Values from experiment

formula	reflectance (lab-measured) [%]
FeNi2S4 (Fd-3m, at 580 nm, violarite)	44
RhAs (Pnma, at 640 nm, cherepanovite, R1, lower of two polarisation values)	45
Au (at 589 nm, cubic, polished section in air)	83
Pt (at 600 nm, mainly polished surfaces, 298 K)	64
Rh (at 1400 nm)	86
Co (at 450 nm)	61
SiO2 (at 22000 nm, quartz, along c)	24
Cu (at 12000 nm, polished surface)	98
GaAs (at 500 nm, typical value, 298 K)	39
K (at 641 nm)	93
CoAs3 (skutterudite, white light (3050 K source), relative to pyrite 54.5%, 298 K)	56
CuBiS2 (Pnma, at 580 nm, emplectite, R1, lower polarised reflectance)	37
Au (film, at 800 nm, fresh thick layer)	98
PtSb0.73Bi0.27 (at 640 nm, stumpflite, R1, polished section)	64
Bi (at 600 nm, native bismuth, minimum reflectance Rp of polished section)	62
Al (film, at 633 nm, vacuum vapor deposited coating)	91